Experimental results

Bi2Y3 by measurement -> superconducting temperature 2.2 K
Tl2Ba2Ca2Cu3O10 (ceramic, 2223, encapsulated and post-annealed at 750 C, nominal Tl1.7Ba2Ca2.3Cu3Oz, zero resistance) by measurement -> superconducting temperature 127 K
Rh2Ca by measurement -> superconducting temperature 6.4 K
Nb3Al by measurement -> superconducting temperature 18 K
SrPdGe3 (I4mm, polycrystal, BaNiSn3 type) by measurement -> superconducting temperature 1.5 K
Bi0.26Tl0.74 (L1_2, ordering marked uncertain) by measurement -> superconducting temperature 4.2 K
FeSe (monolayer, 1 unit cell film on SrTiO3, interface-enhanced) by measurement -> superconducting temperature 65 K
PtSb (P63/mmc, B8_1) by measurement -> superconducting temperature 2.1 K